When ZnO (spatial mean of Gaussian barrier distribution, 210-293 K, with Pd) is measured, the Schottky barrier for electrons is 1.1 eV.
When GaAs ((110) face, n-type, clean cleaved, unannealed, no image-force correction, with Au, 298 K) is measured, the Schottky barrier for electrons is 0.92 eV.
Researchers measured GaAs ((110) face, air-exposed surface with interfacial oxide, as-deposited, with Cr) and found that its Schottky barrier for electrons is 0.68 eV.
Researchers measured Si ((111) face, epitaxial NiSi2, lower-barrier one of two variants rotated 180° (type A/B), with NiSi2, 298 K) and found that its Schottky barrier for electrons is 0.64 eV.
When InP ((110) face, n-type, chemically etched surface, with Au, 300 K) is measured, the Schottky barrier for electrons is 0.49 eV.
Researchers measured GaP (n-type; average where reported values spread, with Mo, 300 K) and found that its Schottky barrier for electrons is 1.13 eV.
When Si (n-type, with CoSi2) is measured, the Schottky barrier for electrons is 0.67 eV.
When Si (n-type Si, with Mo) is measured, the Schottky barrier for electrons is 0.68 eV.